Reported measurements

formula, source, electron mass [m_e]
"Si (density-of-states, including 6 valleys)", measured, 1.08
"Ge (band curvature, transverse, 298 K)", measured, 0.0815
"SiC (F-43m, 3C, longitudinal)", measured, 0.677
"Sn (Fd-3m, α, (000) minimum)", measured, 0.023
"CdS (n-type, Ga-doped, conduction band bottom)", measured, 0.22
"SiC (F-43m, 3C)", measured, 0.37
"InSb (Γ valley, 298 K)", measured, 0.014
"InAs (F-43m, zincblende, 80 K)", measured, 0.023
"Ge (Fd-3m, diamond, longitudinal, 30 to 100 K)", measured, 1.57
"InN (P63mc, wurtzite)", measured, 0.05
"Cd3As2 (degenerate electron gas, some samples Ge-doped)", measured, 0.05
"CdS (bare mass, polaron effect removed, cyclotron mass for B perpendicular to c)", measured, 0.159
Si (approximate), measured, 0.26
"HgTe0.5Se0.5 (F-43m, polycrystal, 2.1e+17 carriers per cm³, zincblende, 77 K)", measured, 0.012
"Si (rounded, normal to (100) surface, four-fold valleys, transverse)", measured, 0.2
Te, measured, 0.135
HgTe (along [111]), measured, 0.032
"InSb (F-43m, zinc blende, 298 K)", measured, 0.014
"GaAs (F-43m, zincblende, low temperature)", measured, 0.0667
Ge (transverse), measured, 0.086
GaAs (averaged effective mass), measured, 0.07
"Ge (diamond, density-of-states, 4 K)", measured, 0.55
"PbTe0.847Se0.15I0.003 (Fm-3m, 1.5e+19 carriers per cm³, rock-salt, density-of-states, n-type, iodine-doped, 298 K)", measured, 0.36
Cu2O (cubic), measured, 0.98